Measured properties

## LiAlFPO4 (at 589 nm, amblygonite, natural mineral)
Measured results
refractive index: 1.6

## Al (at 600 nm, bulk metal)
Measured results
refractive index: 0.97

## Ca2ZnSi2O7 (P-421m, at 589 nm, hardystonite, in the basal plane)
Measured results
refractive index: 1.7

## FeSO4(H2O)7 (at 589 nm, greatest principal value)
Measured results
refractive index: 1.5

## AlPO4 (at 1000 nm, berlinite, in the basal plane)
Measured results
refractive index: 1.5

## Ca3SiO5 (R3m, at 589 nm, hatrurite, in the basal plane)
Measured results
refractive index: 1.7

## CaZnAsO4(OH) (P212121, at 589 nm, austinite, least principal value)
Measured results
refractive index: 1.8

## H2O (at 589 nm, ice, hexagonal, along c)
Measured results
refractive index: 1.3